composition	unit cell (experimental)
ZrB2 (P6/mmm, AlB2 type)	a = 3.15 Å, c = 3.53 Å
Yb2Ni3B6 (298 K)	c = 3.443 Å
Co2VAl (L21/B2, 298 K)	a = 5.77 Å
MnTe2 (Pa-3, pyrite type)	a = 6.952 Å
Bi24Fe2O39 (I23)	a = 10.18 Å
Ag2BaGeSe4 (orthorhombic)	b = 7.316 Å
Tb (P63/mmc, hcp, 297 K)	a = 3.6 Å, c = 5.697 Å
NiSe (P63/mmc, NiAs type)	a = 3.66 Å, c = 5.36 Å
Rb2Se (Fm-3m, cubic)	a = 8.01 Å
Ga0.8In1.2Se3 (γ1, hexagonal)	a = 6.98 Å, c = 18.96 Å
Al2NiO4 (cubic)	a = 8.066 Å
Mg3Si2O5(OH)4 (lizardite 1T, orthohexagonal cell)	a = 5.31 Å, b = 9.2 Å, c = 7.31 Å
SnNCa3 (Pm-3m, cubic antiperovskite)	a = 4.946 Å
UO2.82 (orthohexagonal axes)	a = 6.9 Å, b = 3.91 Å, c = 4.15 Å
DyAs (Fm-3m, NaCl type)	a = 5.78 Å
Cu(UO2)2(SiO3OH)2(H2O)6 (cuprosklodowskite)	a = 7.052 Å
AgTmSe2 (orthorhombic, AgErSe2 type)	a = 4.19 Å, b = 6.85 Å, c = 13.68 Å
Ba(Er0.5Ta0.5)O3 ((NH4)3FeF6 type ordered perovskite)	a = 8.423 Å
Ga2Ti (I41/amd, Ga2Hf type)	a = 3.929 Å
Ti8S10 (P63/mmc, 10H)	a = 3.429 Å
Zr0.87Y0.13O1.94 (P42/nmc, tetragonal, along c, 298 K)	c = 5.14 Å
ZrBr3 (P63/mcm)	a = 6.728 Å, c = 6.299 Å
BaO (Fm-3m, sodium chloride structure, 298 K)	a = 5.52 Å
Al2Si4O10(OH)2 (pyrophyllite-2M)	a = 5.138 Å, b = 8.91 Å, c = 18.6 Å